Reported measurements

formula & method & Schottky barrier for electrons [eV] \\
\hline
Si (n-type, baseline device without purposeful interfacial oxide, with Ag) & experiment & 0.65 \\
Al0.15Ga0.85N (film, 1e+17 carriers per cm³, n-type, MOVPE epilayer, with Ti) & experiment & 0.84 \\
SiC (4H, diode labelled 500 C, ideality factor 1.17, with Ti) & experiment & 1.21 \\
SiC (P63mc, (0001) face, 6H, n-type, Si-face, contact annealed at 400 C, with Co) & experiment & 0.9 \\
Si (n-type Si, polycrystalline metal, with Os) & experiment & 0.85 \\
Si (n-type, approximate, with TiSi2) & experiment & 0.6 \\
SiC ((0001) face, 4H, as-grown epitaxial graphene contact with buffer layer, with C) & experiment & 0.55 \\
Si (lightly doped n-type, with Cr) & experiment & 0.6 \\